Experimental results

Measurements on ZnF2 (P42/mnm, rutile, 298 K) yield a volume thermal expansion coefficient of 31 10⁻⁶/K.

By experiment, one obtains for MgAl2O4 (Fd-3m, spinel, 298 K) a volume thermal expansion coefficient of 20.79 10⁻⁶/K.

Measurements on Ca3MgSi2O8 (merwinite, 298 K) yield a volume thermal expansion coefficient of 29 10⁻⁶/K.

Measurements on CaGeO3 (wollastonite) yield a volume thermal expansion coefficient of 18 10⁻⁶/K.

By experiment, one obtains for PbS (galena, 293 to 873 K) a volume thermal expansion coefficient of 58.1 10⁻⁶/K.

Measurements on Ca3Al2Si3O12 (grossular, mean above 298 K, relative to 298 K volume) yield a volume thermal expansion coefficient of 26.6 10⁻⁶/K.

By experiment, one obtains for CsBr (Pm-3m, CsCl type, 298 K) a volume thermal expansion coefficient of 139 10⁻⁶/K.

By experiment, one obtains for KF a volume thermal expansion coefficient of 99 10⁻⁶/K.

Measurements on KI (fcc, 300 K) yield a volume thermal expansion coefficient of 117 10⁻⁶/K.

By experiment, one obtains for Ca3Al2Si3O12 (garnet) a volume thermal expansion coefficient of 23.4 10⁻⁶/K.

Measurements on CrO3 (195 to 298 K) yield a volume thermal expansion coefficient of 170 10⁻⁶/K.

Measurements on CaF2 yield a volume thermal expansion coefficient of 56.6 10⁻⁶/K.